Laboratory data

- Al2O3 (R-3c, at 589 nm, sapphire, in the basal plane): refractive index (measured) 1.78